{"formula": "Si (n-type As-doped, electron-irradiated at 23 K, tentative assignment, for vacancy-arsenic pair)", "source": "experimental", "defect level below the conduction band [eV]": 0.48}
{"formula": "Si (electron emission activation energy, n-type P-doped, electron irradiated, for oxygen-vacancy complex (A-center))", "source": "experimental", "defect level below the conduction band [eV]": 0.18}
{"formula": "Si (deep donor, Te-implanted, pulsed ruby laser annealed, for Te)", "source": "experimental", "defect level below the conduction band [eV]": 0.19}
{"formula": "Si (donor, interstitial, for Mn)", "source": "experimental", "defect level below the conduction band [eV]": 0.43}
{"formula": "Si (acceptor, for Zn)", "source": "experimental", "defect level below the conduction band [eV]": 0.55}
{"formula": "CdTe (acceptor, for halogen-Te vacancy complex)", "source": "experimental", "defect level below the conduction band [eV]": 0.06}
{"formula": "InP (electron trap, n-type, LEC-grown, after rapid thermal annealing, for P vacancy)", "source": "experimental", "defect level below the conduction band [eV]": 0.35}
{"formula": "Si (quenched, float zone, for Ni)", "source": "experimental", "defect level below the conduction band [eV]": 0.43}
{"formula": "SiC (P63mc, film, 4H, electron trap, shallower of two Ti levels, for Ti)", "source": "experimental", "defect level below the conduction band [eV]": 0.11}
{"formula": "Si (single acceptor, substitutional Ni-H complex, for NiH)", "source": "experimental", "defect level below the conduction band [eV]": 0.17}
{"formula": "Si (paramagnetic when Fermi level is below this level, for phosphorus-vacancy pair)", "source": "experimental", "defect level below the conduction band [eV]": 0.4}
{"formula": "GaN (carbon-related, for C)", "source": "experimental", "defect level below the conduction band [eV]": 0.11}
{"formula": "Si (donor, 0/+ transition, isolated H at bond-centre site, thermal ionisation energy, for H)", "source": "experimental", "defect level below the conduction band [eV]": 0.164}
{"formula": "GaN (P63mc, wurtzite, N site, for C)", "source": "experimental", "defect level below the conduction band [eV]": 3.28}
{"formula": "Si (n-type, introduced by Au sputter deposition, for VO complex (A-centre))", "source": "experimental", "defect level below the conduction band [eV]": 0.172}
{"formula": "Si (donor (0/+), metastable neutral state, negative-U, n-type, under illumination, for interstitial boron)", "source": "experimental", "defect level below the conduction band [eV]": 0.12}